## Na (371 K)
Lab-measured results
heat of fusion: 0.63 kcal/mol

## Ca (β)
Lab-measured results
heat of fusion: 2.2 kcal/mol

## H2Se
Lab-measured results
heat of fusion: 0.601 kcal/mol

## Bi2Se3
Lab-measured results
heat of fusion: 20.5 kcal/mol

## Tl2S
Lab-measured results
heat of fusion: 3 kcal/mol

## OsF6
Lab-measured results
heat of fusion: 1.76 kcal/mol

## P (cubic)
Lab-measured results
heat of fusion: 0.15 kcal/mol

## PrTl3 (Pm-3m, AuCu3 type)
Lab-measured results
heat of fusion: 20.92 kcal/mol

## NaNO3
Lab-measured results
heat of fusion: 3.76 kcal/mol

## Na4P2O7
Lab-measured results
heat of fusion: 14 kcal/mol

## Na2Si2O5
Lab-measured results
heat of fusion: 8.5 kcal/mol

## PuF6
Lab-measured results
heat of fusion: 4.455 kcal/mol

## N2 (solid)
Lab-measured results
heat of fusion: 0.1732 kcal/mol

## Si (cubic)
Lab-measured results
heat of fusion: 12 kcal/mol

## NaNO3
Lab-measured results
heat of fusion: 3.69 kcal/mol

## OsOF5
Lab-measured results
heat of fusion: 2.2 kcal/mol